SrRuO3 (film, tetragonal, compressively strained on (110) NdGaO3) by measurement -> Curie temperature 155 K
MnAs0.7Sb0.3 (P63/mmc, NiAs type) by measurement -> Curie temperature 230 K
Gd0.69Lu0.31 by measurement -> Curie temperature 221 K
Co0.5Zn0.5Fe2O4 (Fd-3m, spinel, ferrimagnetic ordering temperature, printed as Néel temperature) by measurement -> Curie temperature 448 K
CeS1.457 (I-43d, Th3P4 type) by measurement -> Curie temperature 2.8 K
Y2Fe17N2.4 (R-3m, Th2Zn17 type) by measurement -> Curie temperature 723 K
Nd0.5Ca0.05Sr0.45MnO3 (Imma, polycrystal, charge ordering below 144 K) by measurement -> Curie temperature 250 K
BaZn2Al3Fe13O27 (W-type hexaferrite) by measurement -> Curie temperature 558 K
YFe2 (crystalline) by measurement -> Curie temperature 542 K
HfFe2 by measurement -> Curie temperature 600 K
Gd2Ni7 (polycrystal) by measurement -> Curie temperature 113 K
Tb0.2Zr0.8Fe2 by measurement -> Curie temperature 640 K